By experiment, one obtains for PuZn2 (Fd-3m, Cu2Mg type, X-ray density) a density of 11 g/cm³.
By experiment, one obtains for C (graphite, pyrolytic graphite) a density of 2.2 g/cm³.
Measurements on Pb4SCl6 (orthorhombic, calculated from measured lattice parameters) yield a density of 6.1 g/cm³.
Measurements on PbFe6(SO4)4(OH)12 (plumbojarosite) yield a density of 3.7 g/cm³.
By experiment, one obtains for P (yellow phosphorus, 293 K) a density of 1.8 g/cm³.
Measurements on BaNi0.5Re0.5O3 (perovskite, from unit-cell volume) yield a density of 7.9 g/cm³.
Measurements on Al2O3 (sapphire, specific gravity) yield a density of 4 g/cm³.
Measurements on Tl (hcp) yield a density of 12 g/cm³.
Measurements on AmOCl (tetragonal, 298 K) yield a density of 9 g/cm³.
By experiment, one obtains for YbBr3 (rhombohedral) a density of 5.1 g/cm³.
Measurements on ZrF4 (289 K) yield a density of 4.6 g/cm³.
Measurements on NbI5 yield a density of 5.3 g/cm³.
Measurements on Cu(SCN)2 yield a density of 2.4 g/cm³.
By experiment, one obtains for FeCr2O4 (chromite) a density of 4.8 g/cm³.
By experiment, one obtains for B2O3 (amorphous, vitreous, 273 K) a density of 1.9 g/cm³.
By experiment, one obtains for TlI (298 K) a density of 7.1 g/cm³.
Measurements on C (graphite, thermal pyrolytic graphite) yield a density of 2.3 g/cm³.
By experiment, one obtains for NH4Cl (solid, 190 K) a density of 1.6 g/cm³.
Measurements on VC (cubic, theoretical (fully dense)) yield a density of 5.7 g/cm³.
Measurements on TaB (given as specific gravity) yield a density of 14 g/cm³.
Measurements on Na7H4Mn(IO6)3(H2O)17 (Pbcn) yield a density of 2.5 g/cm³.
Measurements on CdTe (293 K) yield a density of 5.9 g/cm³.
By experiment, one obtains for NaIO4 a density of 4.2 g/cm³.
By experiment, one obtains for Cu12As4S13 (tennantite, 299 K) a density of 4.6 g/cm³.